Measured properties

Experiment gives Pb (polycrystal, lattice diffusion, for Pb) an activation energy of diffusion of 1.1145 eV.
Experiment gives Fe (bcc, derived from earlier experimental data, for O) an activation energy of diffusion of 0.98 eV.
Experiment gives Fe2O3 (hematite, for O, 1173 to 1523 K) an activation energy of diffusion of 3.3781 eV.
Experiment gives Si (for As) an activation energy of diffusion of 4.08 eV.
Experiment gives GaAs (for S, 1023 to 1173 K) an activation energy of diffusion of 2.95 eV.
Experiments find that Si (for B, 1323 to 1623 K) has an activation energy of diffusion of 3.8 eV.
Experiment gives Ag (lattice self-diffusion, for Ag) an activation energy of diffusion of 1.9948 eV.
Experiments find that Pb (fcc, self-diffusion, for Pb) has an activation energy of diffusion of 1.13 eV.
Experiments find that Ni (below Curie temperature, small H concentration, for H) has an activation energy of diffusion of 0.408 eV.
Experiments find that Fe (Im-3m, α, undeformed, for Fe) has an activation energy of diffusion of 3.0008 eV.
Experiments find that Ge (for Ag) has an activation energy of diffusion of 1 eV.
Experiments find that Si (equilibrium furnace anneal, for Ti) has an activation energy of diffusion of 1.79 eV.
Experiment gives Si (self-diffusion, intrinsic Si, above 1050 C, for Si) an activation energy of diffusion of 5.02 eV.
Experiment gives Si (amorphous, purely thermal diffusion, no ion irradiation, for Cu) an activation energy of diffusion of 1.25 eV.
Experiment gives Mg (hcp, for Mg) an activation energy of diffusion of 1.3971 eV.
Experiments find that AlSb (for Sb) has an activation energy of diffusion of 1.6 eV.
Experiment gives Mo (for H, 798 to 898 K) an activation energy of diffusion of 0.36 eV.
Experiment gives KCl (for Hg) an activation energy of diffusion of 0.57 eV.
Experiments find that SiO2 (amorphous, fused silica, molecular diffusion, for O2) has an activation energy of diffusion of 1.17 eV.
Experiments find that Ni (fcc, for D, 220 to 1273 K) has an activation energy of diffusion of 0.4 eV.
Experiment gives SiO2 (quartz, H-D exchange in OH-containing crystals, below 620 C, for H) an activation energy of diffusion of 0.82392 eV.
Experiment gives Si (interstitial diffusion, for Li) an activation energy of diffusion of 0.66 eV.
Experiment gives LaSn3 (Pm-3m, Cu3Au type, jump-frequency activation enthalpy, Cd tracer on Sn sublattice, phase boundary A, for Cd) an activation energy of diffusion of 1.22 eV.
Experiment gives Ni (approximate value, for Ni) an activation energy of diffusion of 2.8 eV.